{"formula": "CuCl (P63mc, wurtzite)", "source": "experimental", "melting point [K]": 696}
{"formula": "Cu2CdSnSe4", "source": "experimental", "melting point [K]": 1063}
{"formula": "CoO (cubic)", "source": "experimental", "melting point [K]": 2083}
{"formula": "CBr4 (orientationally disordered fcc)", "source": "experimental", "melting point [K]": 365}
{"formula": "Eu (bcc)", "source": "experimental", "melting point [K]": 1099}
{"formula": "UPt3", "source": "experimental", "melting point [K]": 1973}
{"formula": "Bi2Te3", "source": "experimental", "melting point [K]": 850}
{"formula": "CO (solid)", "source": "experimental", "melting point [K]": 68.15}
{"formula": "CsN3", "source": "experimental", "melting point [K]": 599}
{"formula": "W (Im-3m, bcc, approximate)", "source": "experimental", "melting point [K]": 3683}
{"formula": "Sm2SiO5", "source": "experimental", "melting point [K]": 2215}
{"formula": "InS (orthorhombic)", "source": "experimental", "melting point [K]": 965}